## Y2Mo2O7 (Fd-3m, pyrochlore, Mo-O1 pair, average structure, for Mo-O, 300 K)
Measured results
bond length: 2.018 Å

## CaBePO4F (herderite, shortest of four, for P-O)
Measured results
bond length: 1.51 Å

## Pu (γ, for Pu-Pu, 508 K)
Measured results
bond length: 3.026 Å

## Mn7(OH)8(AsO4)2 (allactite, Mn(4) site, to hydroxyl, shortest, for Mn-O)
Measured results
bond length: 2.065 Å

## BaThO3 (Pm-3m, perovskite, for Th-O)
Measured results
bond length: 2.24 Å

## KCN (Fm-3m, rock-salt, distance between ion centres, for K-CN)
Measured results
bond length: 3.26 Å

## MgTe (P63mc, wurtzite, for Mg-Te)
Measured results
bond length: 2.75 Å

## AgNCS (for N-C)
Measured results
bond length: 1.186 Å

## Li11Ge6 (Cmcm, shortest, within 5-membered Ge rings, for Ge-Ge)
Measured results
bond length: 2.48 Å

## As2O3 (claudetite, for As-O)
Measured results
bond length: 1.79 Å

## B(OH)3 (P-1, sassolite, O1-H1 bond, H located by x-rays, for O-H)
Measured results
bond length: 0.96 Å

## Sr2NiTeO6 (distorted perovskite, for Sr-O)
Measured results
bond length: 2.769 Å

## CaSi (for Si-Si)
Measured results
bond length: 2.47 Å

## USb (for U-Sb)
Measured results
bond length: 3.1 Å

## CuSO4(H2O)5 (chalcanthite, mean of four short bonds, for Cu-O)
Measured results
bond length: 1.985 Å

## FeSiO3 (ferrosilite, mean of six, M1 site, for Fe-O)
Measured results
bond length: 2.135 Å

## Fe3C (Pnma, cementite, mean distance, FeII site, for Fe-C)
Measured results
bond length: 1.97 Å

## Pr (hexagonal ABAC, for Pr-Pr, 298 K)
Measured results
bond length: 3.63 Å

## KZr2(AsO4)3 (R-3c, NaZr2(PO4)3 type, for As-O)
Measured results
bond length: 1.67 Å

## Cs2W6Cl8Br6 (terminal Br, for W-Br)
Measured results
bond length: 2.57 Å

## FeSi (P213, FeSi type, cP8, shortest of three Fe-Si distances, for Fe-Si)
Measured results
bond length: 2.29 Å

## CsH3(SeO3)2 (P-1, phase I, Se(2)-O(6), for Se-O, 298 K)
Measured results
bond length: 1.683 Å

## Xe (Fm-3m, fcc, for Xe-Xe)
Measured results
bond length: 4.4 Å

## MgZn2 (P63/mmc, MgZn2 type, for Mg-Mg)
Measured results
bond length: 3.17 Å